| formula | reflectance [%], measured |
|---|---|
| FeSb2S4 (at 640 nm, berthierite, R2, polished section) | 38.7 |
| Fe3O4 (magnetite, visible white light, no single wavelength) | 21 |